Laboratory data

formula & method & bond length [Å] \\
\hline
BaCrO3 (R-3m, 27R, average, for Ba-O) & experiment & 2.91 \\
HoMo6S8 (R-3, rhombohedral, shortest intracluster distance, within Mo3 triangle, for Mo-Mo) & experiment & 2.659 \\
CaPO3F(H2O)2 (one of three inequivalent P-O bonds, for P-O) & experiment & 1.506 \\
Mg0.994Fe1.006SiO4 (Pnma, olivine, mean over SiO4 tetrahedron, for Si-O, 297 K) & experiment & 1.636 \\
(XeF5)(AsF6) (P21/c, axial F, for Xe-F) & experiment & 1.78 \\
Na2Ru(NO)(OH)(NO2)4 (within nitrosyl ligand, for N-O) & experiment & 1.127 \\
CaF2 (Fm-3m, fluorite, for Ca-F) & experiment & 2.36 \\
Li2Fe2(MoO4)3 (Pnma, shortest Li(2)-O distance, fully Li site, for Li-O) & experiment & 2.16 \\
Mg3(Ce(NO3)6)2(H2O)24 (to O(1) of one bidentate nitrate, for Ce-O) & experiment & 2.68 \\
AlB2 (for B-B) & experiment & 1.73 \\
Ar (cF4, for Ar-Ar, 4.2 K) & experiment & 3.756 \\
Al4.5Si1.5O9.75 (Pbam, 3/2-mullite, tetrahedral T*-O4, partly occupied site, average structure, for (Al,Si)-O) & experiment & 1.852 \\
Ba3Si6O12N2 (P-3, Ba(1) site, six bonds, for Ba-O) & experiment & 2.7161 \\
K (Im-3m, bcc, for K-K, 5 K) & experiment & 4.525 \\
CoS2 (Pa-3, pyrite, for Co-S) & experiment & 2.315 \\
VN (Fm-3m, rocksalt, for V-N) & experiment & 2.085 \\
MnSb (P63/mmc, NiAs type, for Mn-Mn) & experiment & 2.88 \\
SnO2 (P42/mnm, rutile structure, for Sn-O) & experiment & 2.1 \\
CdLa (CsCl type, for Cd-La) & experiment & 3.38 \\
Zr2Ni (polycrystal, for Ni-Ni) & experiment & 2.66 \\
CaAl4Si2O10(OH)2 (margarite, tetrahedron mean, site T2, for Si-O) & experiment & 1.633 \\
Ga2O3 (R-3c, α, longer of two Ga-O bond lengths, for Ga-O) & experiment & 2.08 \\
S (γ-S8 (monoclinic), mean, independent molecule II, for S-S, 300 K) & experiment & 2.045 \\
IrV (α, for Ir-V) & experiment & 2.61 \\